Measured properties

Al2SiO5 (at 589 nm, sillimanite, mineral, anisotropic) was studied experimentally, and its refractive index equals 1.7.
(NH4)2SO4 (Pnma, at 589 nm, mascagnite, greatest principal value) was studied experimentally, and its refractive index equals 1.5.
As measured, Mg2TiO4 (at 589 nm, cubic) is found to have a refractive index of 2.
Mg3(BO3)2 (at 589 nm, kotoite, artificial crystal, least principal value) was studied experimentally, and its refractive index equals 1.7.